Reported measurements

composition	superconducting temperature (experimental) [K]
MgB2 (polycrystal, mechanically alloyed in-situ tape, no SiC, 9.34 at.% O, 20 nm grains)	32.5